composition & method & bond length [Å] \\
\hline
Zn2P2O7 (mean metal-anion distance, for Zn-O) & experiment & 2.112 \\